{"formula": "PbS (cubic, 298 K)", "source": "lab-measured", "transverse speed of sound [m/s]": 1840}
{"formula": "CdS (along a)", "source": "lab-measured", "transverse speed of sound [m/s]": 1800}